Laboratory data

Q: What linear thermal expansion coefficient has been measured for Pt?
A: 8.3 10⁻⁶/K.

Q: What linear thermal expansion coefficient has been measured for SiO2 (amorphous, vitreous, 800 K)?
A: 0.54 10⁻⁶/K.

Q: What linear thermal expansion coefficient has been measured for Al2O3 (ceramic, alpha, about 5% porosity, slip-cast and sintered, 298 K)?
A: 5.5 10⁻⁶/K.

Q: What linear thermal expansion coefficient has been measured for Fe5C2 (along c, 96 to 301 K)?
A: 5.6 10⁻⁶/K.

Q: What linear thermal expansion coefficient has been measured for Zr0.70V1.33Mo0.67O6.73 (Pa-3, cubic, 163 to 673 K)?
A: -3.8 10⁻⁶/K.

Task: give the experimental result for Pu (β, 433 to 473 K).
Answer: linear thermal expansion coefficient 41 10⁻⁶/K

Task: give the experimental result for NaCl (fcc, 293 K).
Answer: linear thermal expansion coefficient 40 10⁻⁶/K

Task: give the experimental result for SiO2 (polycrystal, quartz, 293 to 573 K).
Answer: linear thermal expansion coefficient 13 10⁻⁶/K